{"formula": "NbOCl2 (monoclinic)", "source": "lab-measured", "monoclinic angle β [°]": 105}
{"formula": "K2Mo2P2O11", "source": "lab-measured", "monoclinic angle β [°]": 98}
{"formula": "NiTi (B19′ martensite)", "source": "lab-measured", "monoclinic angle β [°]": 98}
{"formula": "W20O58 (β-tungsten oxide (WO2.9), monoclinic)", "source": "lab-measured", "monoclinic angle β [°]": 95}